Values from experiment

Researchers measured LiTaO3 (at 633 nm, r33, clamped) and found that its Pockels coefficient is 30 pm/V. When KH2PO4 (at 546.1 nm, r41, 293 K) is measured, the Pockels coefficient is 8.6 pm/V. Researchers measured LiNbO3 (at 633 nm, r13 (printed as r113), 298 K) and found that its Pockels coefficient is 11 pm/V. Researchers measured LiNbO3 (R3c, r33, unclamped, corrected for piezoelectric strain) and found that its Pockels coefficient is 34 pm/V. When CuCl (at 633 nm, r41) is measured, the Pockels coefficient is 3.6 pm/V. Researchers measured BaTiO3 (ceramic, at 632.8 nm, apparent longitudinal coefficient of poled ceramic, from V(half-wave) = wavelength/(2 n^3 r)) and found that its Pockels coefficient is 59 pm/V. Researchers measured LiTaO3 (at 600 nm, r33) and found that its Pockels coefficient is 31 pm/V. When LiNbO3 (at 633 nm, r51, unclamped (low frequency)) is measured, the Pockels coefficient is 33 pm/V. When GaAs is measured, the Pockels coefficient is 1.4 pm/V. When KH2PO4 (at 633 nm, r41, low frequency 10 kHz, 293 K) is measured, the Pockels coefficient is 8.6 pm/V. Researchers measured ZnS (F-43m, at 633 nm, sphalerite, r41 (only independent component in -43m), average of reference values) and found that its Pockels coefficient is 1.6 pm/V. Researchers measured LiTaO3 (at 632.8 nm, r33, unclamped, stoichiometric) and found that its Pockels coefficient is 36 pm/V. When CdS (at 633 nm, hexagonal 6mm, r51, unclamped) is measured, the Pockels coefficient is 1.6 pm/V. Researchers measured CdS (P63mc, at 589 nm, wurtzite, rc (effective), unclamped) and found that its Pockels coefficient is 4 pm/V. Researchers measured LiTaO3 (at 550 nm, r33, 300 K) and found that its Pockels coefficient is 30 pm/V. Researchers measured SiO2 (at 633 nm, quartz, r11, clamped (high frequency)) and found that its Pockels coefficient is 0.29 pm/V. Researchers measured Ba2NaNb5O15 (r42, unclamped) and found that its Pockels coefficient is 92 pm/V. Researchers measured Bi12TiO20 (I23, sillenite, r41) and found that its Pockels coefficient is 5.8 pm/V. Researchers measured Ba2NaNb5O15 (r13, unclamped (low frequency), 298 K) and found that its Pockels coefficient is 15 pm/V. Researchers measured Ba2NaNb5O15 (r23) and found that its Pockels coefficient is 13 pm/V. When RbH2AsO4 (at 550 nm, r41, unclamped) is measured, the Pockels coefficient is 14 pm/V. When Bi12SiO20 (r41, 298 K) is measured, the Pockels coefficient is 5 pm/V. When GdCa4O(BO3)3 (at 632.8 nm, r11, unclamped, 298 K) is measured, the Pockels coefficient is 0.4 pm/V. When KNbO3 (r51) is measured, the Pockels coefficient is 105 pm/V. When CdTe (at 10600 nm) is measured, the Pockels coefficient is 6.8 pm/V. Researchers measured KH2PO4 (at 500 nm, r41 = r52) and found that its Pockels coefficient is 8.6 pm/V. When CuGaS2 (I-42d, at 3390 nm, chalcopyrite, r41, clamped) is measured, the Pockels coefficient is 1.1 pm/V. Researchers measured LiTaO3 (at 633 nm, r13, used for 4.2 GHz) and found that its Pockels coefficient is 7.5 pm/V. Researchers measured BaB2O4 (β, r22, unclamped, magnitude only) and found that its Pockels coefficient is 2.5 pm/V. Researchers measured CdTe (at 10600 nm, cubic (-43m), r41) and found that its Pockels coefficient is 6.8 pm/V. When Ba0.5Sr0.5TiO3 (film, linear coefficient r, field decreasing) is measured, the Pockels coefficient is 115 pm/V. Researchers measured BaTiO3 (at 633 nm, tetragonal, r33, unclamped) and found that its Pockels coefficient is 105 pm/V.